Q: What Curie temperature has been measured for Lu3Fe5O12 (garnet)?
A: 549 K.

Task: give the experimental result for Ni52Mn25Ga23 (austenite).
Answer: Curie temperature 358 K

Q: What Curie temperature has been measured for Ni0.80Fe0.20?
A: 843 K.

Q: What Curie temperature has been measured for Dy (P63/mmc, α-cph, from antiferromagnetic state)?
A: 89 K.

Task: give the experimental result for Mg1.5FeTi0.5O4 (Fd-3m, polycrystal, spinel, slowly cooled).
Answer: Curie temperature 305 K

Task: give the experimental result for HoIr2 (Fd-3m, MgCu2 type).
Answer: Curie temperature 12 K

Task: give the experimental result for HoAl2 (listed as T_C or temperature of peak magnetocaloric effect).
Answer: Curie temperature 30 K

Task: give the experimental result for GdCo2 (approximate).
Answer: Curie temperature 400 K

Q: What Curie temperature has been measured for MnB2 (crystalline, not amorphous)?
A: 157 K.

Q: What Curie temperature has been measured for MnPdAs (P-62m, Fe2P type, zero-pressure value from quadratic fit to Tc versus pressure)?
A: 230.6 K.

Task: give the experimental result for DyFe10Mo2 (I4/mmm, ThMn12 type).
Answer: Curie temperature 365 K

Q: What Curie temperature has been measured for Y2Fe14B (tetragonal)?
A: 565 K.